composition	melting point (experimental) [°C]
NO (solid)	-167